Reported measurements

Experiments find that Bi1.7Pb0.2In0.1Sr2Ca2Cu3O10 has a superconducting temperature of 95 K.

Experiment gives YBa2Cu3O7 (ceramic, nominal composition, oxygen content 7-delta) a superconducting temperature of 91 K.